Sr0.5Rb0.5BiO3 has no energy gap: it is a metal.

The energy gap of SrPd2Bi2 is 0 eV, as it is metallic.